Q: What density has been measured for LaF3 (335 K)?
A: 5.93 g/cm³.